Table 6. Gap of some solids
Material	$E_g$ (eV)
SrHfO3	6.1
Rh2Sr	0